Measured properties

According to lab measurements, PuSi2 (I41/amd, α, ThSi2 type, for Pu-Si) has a bond length of 3.02 Å.
According to lab measurements, CaMg(CO3)2 (R-3, dolomite, for Ca-O) has a bond length of 2.39 Å.
In the laboratory, FeAs2 (Pnnm, marcasite/loellingite type, two of the six cation-anion bonds, for Fe-As, 298 K) shows a bond length of 2.387 Å.
In the laboratory, Ge8Pd21 (I41/a, Pt8Al21 type, shortest, for Pd-Ge) shows a bond length of 2.49 Å.